Values from experiment

When Pt (Fm-3m, fcc, from specific heat between θ/2 and θ, calorimetric) is measured, the Debye temperature is 225 K.

Researchers measured Hf (approximate value) and found that its Debye temperature is 200 K.

When NaCl (extrapolated to 0 K, calorimetric, 0 K) is measured, the Debye temperature is 320 K.

When Pb (fit where heat capacity is half the Dulong-Petit value, calorimetric) is measured, the Debye temperature is 88 K.